Reported measurements

When Ti5Ga4 (P63/mcm, Ti5Ga4 type) is measured, the unit cell is a = 7.861 Å, c = 5.452 Å.
When NbN0.98 (Fm-3m, NaCl type) is measured, the unit cell is a = 4.392 Å.
When La1.06Fe4B4 (298 K) is measured, the unit cell is a = 7.221 Å.
When Gd6ZrO11 (rhombohedral) is measured, the unit cell is a = 10.032 Å, c = 18.814 Å.
When In0.1035Sn0.8965 (γ, simple hexagonal) is measured, the unit cell is a = 3.221 Å, c = 3 Å.
When K2UO2(SO4)2(H2O)2 is measured, the unit cell is a = 11.55 Å, b = 13.78 Å, c = 7.28 Å.
Researchers measured CuAsS (orthorhombic) and found that its unit cell is a = 11.35 Å, b = 5.456 Å, c = 3.749 Å.
When CdMg3 (hexagonal) is measured, the unit cell is a = 3.136 Å, c = 5.08 Å.
Researchers measured Mn5(VO4)2(OH)4 (reppiaite) and found that its unit cell is a = 9.657 Å, b = 9.563 Å, c = 5.414 Å.
When W0.62C0.38 (Fm-3m, B1, approximately 38 at.% C) is measured, the unit cell is a = 4.22 Å.
When PdF2 (P42/mnm, rutile) is measured, the unit cell is a = 4.931 Å, c = 3.367 Å.
When Rh0.7Mn0.3 (Fm-3m, α (fcc), quenched from 1300 °C) is measured, the unit cell is a = 3.83 Å.
When V2TiO5 (berdesinskiite) is measured, the unit cell is a = 10.11 Å, b = 5.084 Å, c = 7.03 Å.
Researchers measured La0.95Eu0.05BO3 (powder, aragonite) and found that its unit cell is a = 5.858 Å, b = 8.229 Å, c = 5.1 Å.
Researchers measured K3Cr2Cl9 (Cs3Cr2Cl9 type) and found that its unit cell is a = 6.88 Å, c = 17.52 Å.
When Bi2Se2Te is measured, the unit cell is a = 4.218 Å, c = 29.24 Å.
When Ti0.47Co0.53 (cubic TiCo) is measured, the unit cell is a = 2.965 Å.
Researchers measured K2(UO2)2(AsO4)2(H2O)6 (P4/ncc, abernathyite) and found that its unit cell is a = 7.176 Å, c = 18.126 Å.
Researchers measured H2 (hexagonal, 2 K) and found that its unit cell is a = 3.75 Å, c = 6.12 Å.
Researchers measured Mn2O3 (Ia-3, bixbyite, mineral, cubic form stabilised by trace Fe) and found that its unit cell is a = 9.42 Å.
Researchers measured SmF3 (powder, YF3 type) and found that its unit cell is a = 6.671 Å, b = 7.058 Å, c = 4.403 Å.
When BaLa2S4 (I-43d, Th3P4 type) is measured, the unit cell is a = 8.917 Å.
Researchers measured Yb0.91Fe4Sb12 (filled skutterudite) and found that its unit cell is a = 9.152 Å.
When CuGa0.5In0.5Se2 (film, chalcopyrite, sphalerite subcell, spray-pyrolysed) is measured, the unit cell is a = 5.73 Å.